As measured, Sm (hR8 (Pr type), to hP3, 298 K) is found to have a transition pressure of 37.4 GPa.

As measured, KCN (III, to IV, 403 K) is found to have a transition pressure of 4.0109 GPa.

Ca (Ca-IV, to Ca-V) was studied experimentally, and its transition pressure equals 139 GPa.

SiO2 (quartz, to coesite, nominal pressure on compression, salt cell, 1273 K) was studied experimentally, and its transition pressure equals 3.12 GPa.